Laboratory data

- Co0.88Cr0.12 (P63/mmc, film, hcp): saturation magnetisation (experimental) 1.508 T
- Ni (300 K): saturation magnetisation (experimental) 0.6084 T
- Fe (soft iron): saturation magnetisation (experimental) 2.15 T
- Co (saturation at 0 K): saturation magnetisation (experimental) 1.797 T
- BaFe12O19 (bulk material): saturation magnetisation (experimental) 0.471 T
- Y3Fe5O12 (Ia-3d, film, garnet, 19.7 nm thick, sputtered at 30 mTorr Ar, annealed): saturation magnetisation (experimental) 0.179 T
- Ni (Fm-3m, fcc, 0 K): saturation magnetisation (experimental) 0.64 T
- Nd2YAlFe4O12 (garnet, rises 0.52% per tesla, 77 K): saturation magnetisation (experimental) 0.1331 T
- NdFe11TiN1.5 (tetragonal): saturation magnetisation (experimental) 1.48 T
- Y3AlFe4O12 (garnet): saturation magnetisation (experimental) 0.04 T
- Fe (99.98% Fe, hydrogen purified): saturation magnetisation (experimental) 2.15 T
- CrO2: saturation magnetisation (experimental) 0.643 T